Experiment gives Zr0.99Mn0.01 (polycrystal, for Mn, 1173 to 1473 K) an activation energy of diffusion of 30.9 kcal/mol.